Zn0.94Ge0.94Ga0.12N2 (film, MOCVD-grown heterojunction, with GaN, Zn0.94Ge0.94Ga0.12N2's edge is higher) was studied experimentally, and its size of the valence band offset equals 1.29 eV.

As measured, Ge ((111) face, approximate; Ge vacuum-deposited on cleaved Si(111) 2x1, with Si, Ge's edge is higher) is found to have a size of the valence band offset of 0.4 eV.

As measured, CdS (film, wurtzite, textured CdS(0001) film on MoTe2(0001), with MoTe2, MoTe2's edge is higher) is found to have a size of the valence band offset of 0.9 eV.

AlAs (with GaAs, GaAs's edge is higher) was studied experimentally, and its size of the valence band offset equals 0.55 eV.

As measured, AlSb (AlSb grown on GaSb, with GaSb) is found to have a size of the valence band offset of 0.42 eV.

As measured, GaSb ((110) face, amorphous Ge on GaSb(110), with Ge, Ge's edge is higher) is found to have a size of the valence band offset of 0.2 eV.

As measured, CuInSe2 (chalcopyrite, with ZnSe) is found to have a size of the valence band offset of 0.5 eV.

As measured, InAs (film, strained InAs on AlSb, InSb-like interface, with AlSb, AlSb's edge is higher) is found to have a size of the valence band offset of 0.16 eV.